Laboratory data

## MnF2 (IV (orthorhombic high-pressure form), greatest principal value)
Experimental results
refractive index: 1.492

## CdS (film, IR)
Experimental results
refractive index: 2.25

## Cu3(CO3)2(OH)2 (P21/c, at 589 nm, azurite, greatest principal value)
Experimental results
refractive index: 1.836

## LiF (Fm-3m, n infinity, electronic long-wavelength limit)
Experimental results
refractive index: 1.388